Reported measurements

Experiment gives Zn3N2 (cubic) a unit cell of a = 9.74 Å. Experiment gives BaFeO2.25F0.5 (R-3m, 15R) a unit cell of a = 5.75 Å, c = 35.89 Å. Experiments find that As4S3 (dimorphite-α (HT)) has a unit cell of a = 9.16 Å, b = 8.03 Å, c = 10.2 Å. Experiment gives CdY2S4 (Fd-3m, spinel) a unit cell of a = 11.17 Å. Experiment gives CaZrO3 (ceramic, orthorhombic) a unit cell of a = 5.59 Å, b = 5.76 Å, c = 8.01 Å. Experiments find that Ba(Sr0.5W0.5)O3 (Fm-3m, (NH4)3FeF6 type) has a unit cell of a = 8.5 Å. Experiment gives PdAs2 (Pa-3, pyrite, 298 K) a unit cell of a = 5.99 Å. Experiments find that SbTeI (orthorhombic, 298 K) has a unit cell of b = 10.8 Å. Experiments find that RbCuZnS2 (tetragonal) has a unit cell of c = 13.6 Å. Experiments find that Li2CoPO4F (orthorhombic) has a unit cell of a = 10.45 Å, b = 6.39 Å, c = 10.87 Å. Experiments find that NbO2 (tetragonal) has a unit cell of a = 13.71 Å, c = 5.99 Å. Experiments find that Zn3Hg (γ, β'-Cu3Ti type, phase range 70-77% Zn) has a unit cell of a = 2.71 Å, b = 4.7 Å, c = 5.47 Å. Experiment gives Pb9Cu8Ag3Cl21(OH)16(H2O) (I4/mmm, boleite) a unit cell of a = 15.27 Å, c = 60.94 Å. Experiment gives V3Sb (Pm-3n, A15) a unit cell of a = 4.94 Å. Experiment gives Cd10(VO4)6Cl2 (apatite) a unit cell of a = 10.13 Å. Experiments find that Mn3O4 (I41/amd, hausmannite, distorted spinel type, Z = 8 cell) has a unit cell of a = 8.14 Å, c = 9.44 Å. Experiment gives ZrSe3 (ZrSe3 type, variant A) a unit cell of a = 5.41 Å, b = 3.75 Å, c = 9.44 Å. Experiment gives Mo3Re (Pm-3n, film, A15) a unit cell of a = 4.98 Å. Experiments find that Ca3Si(OH)6(CO3)(SO4)(H2O)12 (thaumasite, 298 K) has a unit cell of a = 11.05 Å, c = 10.41 Å. Experiment gives (NH4)2CdFe(NO2)6 (J2_1 or related type, cubic) a unit cell of a = 10.3 Å. Experiment gives Si2N2O (sinoite) a unit cell of a = 8.84 Å, b = 5.47 Å, c = 4.83 Å. Experiments find that Tc (P63/mmc, hcp, 298 K) has a unit cell of a = 2.74 Å, c = 4.4 Å. Experiments find that Pb3Fe2UO9 (cubic perovskite) has a unit cell of a = 4.07 Å. Experiment gives (NH4)Al3(OH)6(SO4)2 (R-3m, ammonioalunite) a unit cell of a = 7.01 Å, c = 17.89 Å.